Table 5. Gap of some solids
Material	Eg (eV)
Mo8P5	0
AgAlP2Se6	2.42